{"formula": "CdTe (light holes, 300 K)", "source": "measured", "hole mass [m_e]": 0.13}
{"formula": "Ge (Fd-3m, diamond, density-of-states, 4 K)", "source": "measured", "hole mass [m_e]": 0.37}
{"formula": "C16AsF5 (cyclotron mass at Fermi level, α2 orbit, stage 2 intercalated graphite, in the basal plane)", "source": "measured", "hole mass [m_e]": 0.18}
{"formula": "GaAs (split-off, low temperature)", "source": "measured", "hole mass [m_e]": 0.15}
{"formula": "GaSb (B along [100], heavy holes)", "source": "measured", "hole mass [m_e]": 0.26}
{"formula": "Ge (light holes)", "source": "measured", "hole mass [m_e]": 0.0438}
{"formula": "InAs (F-43m, zincblende, density-of-states, 300 K)", "source": "measured", "hole mass [m_e]": 0.4}
{"formula": "InAs (F-43m, zincblende, density-of-states, 77 K)", "source": "measured", "hole mass [m_e]": 0.4}
{"formula": "Ge (averaged value)", "source": "measured", "hole mass [m_e]": 0.37}
{"formula": "Sb2Te3 (R-3m, 7e+19 carriers per cm³, density-of-states, from transport)", "source": "measured", "hole mass [m_e]": 0.34}
{"formula": "InSb (F-43m, zincblende, light holes, 300 K)", "source": "measured", "hole mass [m_e]": 0.015}
{"formula": "InSb (cyclotron mass, p-type, along [111], 10 to 65 K)", "source": "measured", "hole mass [m_e]": 0.45}
{"formula": "PbTe (band curvature mass, single valley, transverse, 298 K)", "source": "measured", "hole mass [m_e]": 0.02}
{"formula": "GaN (P63mc, wurtzite, B valence band, in the basal plane)", "source": "measured", "hole mass [m_e]": 0.512}
{"formula": "Si (conductivity effective mass)", "source": "measured", "hole mass [m_e]": 0.38}
{"formula": "PbSe (halite, density-of-states)", "source": "measured", "hole mass [m_e]": 0.34}